Cu0.53Ni0.47 (constantan, 55/45 by weight, 300 K) | experimental | heat capacity 23.5 J/(mol K)
SrBi2Ta2O9 (298.15 K) | experimental | heat capacity 286.6 J/(mol K)